{"formula": "MgO (298.15 K)", "source": "lab-measured", "heat capacity [cal/(mol K)]": 9}
{"formula": "MnS (green, 298 K)", "source": "lab-measured", "heat capacity [cal/(mol K)]": 12}
{"formula": "CaSiO3 (wollastonite, 298 K)", "source": "lab-measured", "heat capacity [cal/(mol K)]": 21}
{"formula": "CaSO4 (anhydrite, insoluble form, 298 K)", "source": "lab-measured", "heat capacity [cal/(mol K)]": 24}
{"formula": "S (amorphous, insoluble form, 273 to 326 K)", "source": "lab-measured", "heat capacity [cal/(mol K)]": 6.1}
{"formula": "NbC (298 K)", "source": "lab-measured", "heat capacity [cal/(mol K)]": 8.9}
{"formula": "P (red, V, 298 K)", "source": "lab-measured", "heat capacity [cal/(mol K)]": 5.1}
{"formula": "CoS2 (298 K)", "source": "lab-measured", "heat capacity [cal/(mol K)]": 16}
{"formula": "MgF2 (extrapolated from 296.5 K, 298.15 K)", "source": "lab-measured", "heat capacity [cal/(mol K)]": 15}
{"formula": "CaSO4(H2O)0.5 (α (macro), 298 K)", "source": "lab-measured", "heat capacity [cal/(mol K)]": 29}
{"formula": "GeS (298 K)", "source": "lab-measured", "heat capacity [cal/(mol K)]": 11}
{"formula": "MgCd (298 K)", "source": "lab-measured", "heat capacity [cal/(mol K)]": 12}